Measured properties

- SnO2 (P42/mnm, rutile, direct forbidden): band gap (lab-measured) 3.59 eV
- BiTeI: band gap (lab-measured) 0.38 eV
- AlSb (indirect, 300 K): band gap (lab-measured) 1.5 eV
- AlAs (zincblende, indirect, Gamma-X): band gap (lab-measured) 2.23 eV
- In2O3 (cubic, approximate, 300 K): band gap (lab-measured) 3.0 eV
- ZnSe (F-43m, zincblende, direct): band gap (lab-measured) 2.63 eV
- CdTe (cubic, direct, fit extrapolated to 0 K, 0 K): band gap (lab-measured) 1.61 eV
- Si (0 K): band gap (lab-measured) 1.2 eV